Values from experiment

| composition | valence band width [eV], lab-measured |
|---|---|
| RbBr (Fm-3m, NaCl structure) | 1.6 |
| NaCl (Fm-3m, NaCl structure) | 3 |
| Na (occupied conduction band width) | 2.8 |
| Fe2O3 (R-3c, hematite, approximate, nearly stoichiometric, overlapping O 2p and Fe 3d) | 10 |
| CdSiP2 (I-42d, chalcopyrite, 300 K) | 13.4 |
| Ne (solid, total 2p band width) | 1.3 |
| Be (P63/mmc, hcp, occupied band width, Fermi level to Gamma1+) | 11.1 |
| SiO2 (width at half maximum) | 10.4 |
| SiO2 (amorphous, film, approximate, upper O 2p non-bonding band) | 3.3 |
| LiF (full width at half maximum) | 3.7 |
| InSb (Γ1v to valence band maximum) | 11.7 |
| Al2O3 (R-3c, (0001) face, corundum, approximate, O 2p band) | 8 |